Experimental results

[measured] Si (acceptor, (0/-), substitutional, activation enthalpy, for Ni): defect level below the conduction band = 0.45 eV
[measured] Si (ion-implanted impurity, for Co): defect level below the conduction band = 0.63 eV
[measured] Si (double donor, singly ionized substitutional Se (A-center), for Se): defect level below the conduction band = 0.59 eV
[measured] ZnO (P63mc, ceramic, wurtzite, doubly charged donor, grain-boundary trap in varistor ceramic, approximate, for Zn interstitial): defect level below the conduction band = 0.26 eV